Task: give the experimental result for Si (298 K).
Answer: bulk modulus 97.89 GPa

Q: What bulk modulus has been measured for BeTe?
A: 66.8 GPa.